Laboratory data

When NH4Al2(PO4)2(OH)(H2O)2.5 (at 589 nm, greatest principal value) is measured, the refractive index is 1.572.
Researchers measured Ca5(PO4)3Cl (P63/m, at 589 nm, chlorapatite, hexagonal, synthetic, in the basal plane) and found that its refractive index is 1.6684.
Researchers measured (NH4)2Co(SO4)2(H2O)6 (at 589 nm, greatest principal value) and found that its refractive index is 1.5024.
Researchers measured PbSO4 (at 589 nm, anglesite, least principal value) and found that its refractive index is 1.878.
When KCl (Fm-3m, at 589 nm, sylvite, relative to air, 293 K) is measured, the refractive index is 1.4903.
When Cu(UO2)2(PO4)2(H2O)8 (P4/nmm, at 640 nm, metatorbernite, in the basal plane) is measured, the refractive index is 1.618.
Researchers measured Pb5(AsO4)3Cl (P63/m, at 589 nm, mimetite, apatite type, in the basal plane) and found that its refractive index is 2.15.
Researchers measured Pb0.814La0.124Ti0.6Zr0.4O3 (at 633 nm, in the basal plane) and found that its refractive index is 2.55.
Researchers measured MgO (mean index) and found that its refractive index is 1.736.
Researchers measured Ba2TiSi2O8 (P4bm, at 589 nm, fresnoite, along c) and found that its refractive index is 1.765.
When Be3Al2Si6O18 (at 589 nm, beryl, mean of the principal indices) is measured, the refractive index is 1.582.
When CsLu(SO4)2(H2O)4 (P21/c, at 435 nm, greatest principal value) is measured, the refractive index is 1.564.
When Fe2O3 (at 589 nm, maghemite, cubic) is measured, the refractive index is 2.63.
When Bi2Te3 (over 8-14 um wavelength, in the basal plane) is measured, the refractive index is 9.2.
Researchers measured Al2SiO5 (at 589 nm, andalusite, birefringent) and found that its refractive index is 1.63.
When BeAl2O4 (alexandrite, Cr-doped, along b) is measured, the refractive index is 1.742.
When Ca9Al2V28O80(H2O)56 (I41/amd, at 589 nm, sherwoodite, in the basal plane) is measured, the refractive index is 1.765.
When Pb5(GeO4)(VO4)2 (at 633 nm, along [010]) is measured, the refractive index is 2.281.
When Mg9(SiO4)4F2 (at 589 nm, clinohumite, middle principal value) is measured, the refractive index is 1.647.
When CaSiO3 (at 589 nm, wollastonite, triclinic, least principal value) is measured, the refractive index is 1.62.
Researchers measured CdTe (at 248 nm) and found that its refractive index is 2.48.
Researchers measured Ca8.5Na1.5(PO4)4.5(CO3)2.5 (apatite, average index) and found that its refractive index is 1.634.
When NH4H2PO4 (at 589 nm, biphosphammite, along c) is measured, the refractive index is 1.48.
Researchers measured PbSeO4 (at 589 nm, orthorhombic, least principal value) and found that its refractive index is 1.96.